Laboratory data

Researchers measured P (white, α) and found that its density is 1.83 g/cm³.